Measured properties

Q: What Schottky barrier for electrons has been measured for ZnO (spatial mean barrier, Gaussian inhomogeneity model, with Pd)?
A: 1.1 eV.

Task: give the experimental result for GaAs (n-type, HCl:H2O cleaned, contact annealed at 350 C, with Cu).
Answer: Schottky barrier for electrons 0.86 eV

Task: give the experimental result for GaAs (n-type, with W).
Answer: Schottky barrier for electrons 0.8 eV

Q: What Schottky barrier for electrons has been measured for SiO2 (amorphous, film, with Cr, 298 K)?
A: 3.27 eV.

Task: give the experimental result for GaP (chemically prepared surface, with Au, 298 K).
Answer: Schottky barrier for electrons 1.28 eV

Q: What Schottky barrier for electrons has been measured for Si ((111) face, n-Si with SiOx surface layer, with Hg)?
A: 0.73 eV.

Task: give the experimental result for ZnO ((000-1) face, low-defect crystal, remote oxygen plasma, air-exposed, ideality factor 1.36, with Ir).
Answer: Schottky barrier for electrons 0.64 eV

Q: What Schottky barrier for electrons has been measured for SiC (P63mc, (0001) face, 4H, as deposited, with Mo)?
A: 1.04 eV.

Task: give the experimental result for Si (n-type, evaporated or deposited metal film contact, with Au).
Answer: Schottky barrier for electrons 0.8 eV

Q: What Schottky barrier for electrons has been measured for GaAs ((100) face, 6e+16 carriers per cm³, n-type, Se-doped, clean oxide-free surface, image-force corrected, with Ag, 298 K)?
A: 0.9 eV.

Task: give the experimental result for ZnO (n-type; average where reported values spread, with Pt, 300 K).
Answer: Schottky barrier for electrons 0.75 eV

Task: give the experimental result for ZnO ((000-1) face, remote oxygen plasma cleaned, ideality factor 1.2, with Pd).
Answer: Schottky barrier for electrons 0.61 eV

Q: What Schottky barrier for electrons has been measured for GaN (Ga flux and annealed surface, with Cs)?
A: 0.14 eV.

Q: What Schottky barrier for electrons has been measured for Si ((111) face, CH3-terminated n-Si, with Hg)?
A: 0.91 eV.

Q: What Schottky barrier for electrons has been measured for SiC (4H, peak of local barrier distribution, oxide-free interface, ultrathin Au film, with Au)?
A: 1.8 eV.

Q: What Schottky barrier for electrons has been measured for Si ((111) face, flat-band, (1x1) interface structure, n-type 1.7e15 cm-3, with Ag, 298 K)?
A: 0.78 eV.